According to lab measurements, PbBi2Se4 (R-3m, for Bi-Se) has a bond length of 2.97 Å.
According to lab measurements, RbMnF4 (short axial bond, second Mn site, for Mn-F, 9.6 K) has a bond length of 1.824 Å.
In the laboratory, LiAs (within helical As chains, for As-As) shows a bond length of 2.46 Å.
In the laboratory, EuPd3S4 (Pm-3n, powder, NaPt3O4 type, for Eu-S) shows a bond length of 2.89 Å.
According to lab measurements, FeSb (P63/mmc, NiAs type, for Fe-Fe) has a bond length of 2.56 Å.
In the laboratory, P4Se3 (Pnma, mean within P4Se3 molecule, for P-Se) shows a bond length of 2.24 Å.
According to lab measurements, Ru(NH3)4(SO2)Cl2 (Cl bonded to Ru, trans isomer, for Ru-Cl) has a bond length of 2.415 Å.
According to lab measurements, GeTe (amorphous, for Ge-Te) has a bond length of 2.6 Å.